## Zr0.5Hf0.5CoSb0.8Sn0.2 (F-43m, half-Heusler, MgAgAs type, p-type, 1000 K)
Measured results
thermal conductivity: 3.6 W/(m K)

## Al2O3 (ceramic, 99.5% alumina, bulk density 3.85 g/cm3, 473 K)
Measured results
thermal conductivity: 19 W/(m K)

## BeO (ceramic, 99.5% beryllia substrate)
Measured results
thermal conductivity: 250 W/(m K)

## Al2SiO5 (andalusite, natural, 298 K)
Measured results
thermal conductivity: 7.6 W/(m K)

## MgO (ceramic, brick, density 3500 kg/m3, 473.15 K)
Measured results
thermal conductivity: 26 W/(m K)

## Ti (>99.3% purity, annealed, 273 to 373 K)
Measured results
thermal conductivity: 16 W/(m K)

## Al (99% pure, 373.15 K)
Measured results
thermal conductivity: 207 W/(m K)

## Ni (673 K)
Measured results
thermal conductivity: 60 W/(m K)

## Se (along c, 150 K)
Measured results
thermal conductivity: 7.6 W/(m K)

## Nb (solid at melting point, 2741 K)
Measured results
thermal conductivity: 78 W/(m K)

## La (P63/mmc, α)
Measured results
thermal conductivity: 14 W/(m K)

## AlN (ceramic, commercial sintered ceramic)
Measured results
thermal conductivity: 170 W/(m K)